Measured properties

composition	Young's modulus (measured) [GPa]
Fe (polycrystal, α)	209
Te (298 K)	39.23
Nb (Im-3m, polycrystal, bcc, machined rod, 0.35 wt% Ta, 473 K)	101
Ti (commercially pure, Grade 1)	102.7
TaBe11 (polycrystal, pressed, 98.6% dense, 1643 K)	89.73
VC (Fm-3m, B1)	434
Ti (α cph)	114
Nb (bcc)	105
Sn (298 K)	50
Fe	190
SiO2 (low quartz, 296 K)	95.6
Cu (polycrystal, wire hardened by stretching, anisotropic, along wire axis)	124